Measured properties

LaCrO3 (perovskite, type G order) | lab-measured | magnetic order antiferromagnetic
Pr0.89Fe4Sb12 (filled skutterudite, collinear model, Pr and Fe moments antiparallel, 1 K) | lab-measured | magnetic order ferrimagnetic
Mn2Au (I4/mmm, MoSi2 type) | lab-measured | magnetic order antiferromagnetic
K2CoF4 (I4/mmm, K2NiF4 type) | lab-measured | magnetic order antiferromagnetic
FeP | lab-measured | magnetic order antiferromagnetic
Pb2MnReO6 (B-site ordered perovskite) | lab-measured | magnetic order ferrimagnetic
GdOs2 | lab-measured | magnetic order ferromagnetic
Fe3Pt (Invar alloy, 75Fe-25Pt, cubic) | lab-measured | magnetic order ferromagnetic